compound & method & core-level binding energy [eV] \\
\hline
Ca (3s, for Ca) & experiment & 44.3 \\
LiNi0.5Mn1.5O4 (powder, ordered spinel, 2p3/2, Mn4+ component, made at 700 C with microwave, for Mn) & experiment & 643.4 \\
BaTi0.96Co0.04O3 (Pm-3m, ceramic, cubic, 2p, lower-energy main peak, for Ti) & experiment & 457.67 \\
Si (Si 2s, p-type substrate under native oxide, for Si) & experiment & 150.51 \\